Experiment gives Ti (commercially pure grade 1, 298 K) a heat capacity of 24.9 J/(mol K). Experiments find that C (Fd-3m, diamond, natural type Ia, 300 K) has a heat capacity of 6.194 J/(mol K). Experiments find that MgSiO3 (Pbca, enstatite, 298 K) has a heat capacity of 81.95 J/(mol K). Experiments find that MgO (periclase, 298 K) has a heat capacity of 37.15 J/(mol K). Experiments find that La (P63/mmc, hcp, 298 K) has a heat capacity of 26 J/(mol K). Experiments find that Sb (298 K) has a heat capacity of 26 J/(mol K). Experiments find that Fe3O4 (4% cation vacancies, 298 K) has a heat capacity of 150.31 J/(mol K). Experiments find that TiSi (298 K) has a heat capacity of 45.4 J/(mol K). Experiment gives GeO2 (323 K) a heat capacity of 56.4 J/(mol K). Experiment gives Si (298 K) a heat capacity of 18.8 J/(mol K). Experiments find that VI2 (298.15 K) has a heat capacity of 74.8 J/(mol K). Experiments find that Ag (annealed, >99.9% purity, 296 K) has a heat capacity of 25.3 J/(mol K). Experiments find that MgWO4 (298 K) has a heat capacity of 109.89 J/(mol K). Experiment gives Co3O4 (298 K) a heat capacity of 123.5 J/(mol K). Experiments find that Fe0.879Si0.121 (polycrystal, Fe-6.5 wt% Si, rapidly quenched ribbon, 304 K) has a heat capacity of 28.1 J/(mol K). Experiments find that Be (hcp, 303 K) has a heat capacity of 16.5 J/(mol K).